Experimental results

| formula | melting point [°C], measured |
|---|---|
| CaZnF4 | 796 |